RhY3 is a metal (Eg = 0 eV). NpRh2Sn is a metal (Eg = 0 eV).